Measured properties

compound, source, activation energy of diffusion [kcal/mol]
"Ti (Im-3m, β (bcc), low-temperature range of non-Arrhenius data, for Mo, 1173 to 1523 K)", measured, 43
"Zr0.48Nb0.52C0.9 (for Nb, 2500 to 3100 K)", measured, 153
"Cu0.785Ni0.215 (for Ni, 1203 to 1386 K)", measured, 50
"KAlSi3O8 (microcline, natural detrital K-feldspar separate, 39Ar tracer, for Ar)", measured, 37